AlAs (F-43m, zincblende, 298 K) | lab-measured | density 3.7 g/cm³
Er | lab-measured | density 9.054 g/cm³
CuGaSe2 (I-42d, chalcopyrite) | lab-measured | density 5.45 g/cm³
KBH4 | lab-measured | density 1.21 g/cm³
KCrO3Cl | lab-measured | density 2.5 g/cm³
K (Im-3m, bcc, 273 K) | lab-measured | density 0.859 g/cm³
MgSiO3 (R-3, ilmenite type, calculated from X-ray cell) | lab-measured | density 3.81 g/cm³
Cu2S (chalcocite, specific gravity) | lab-measured | density 5.8 g/cm³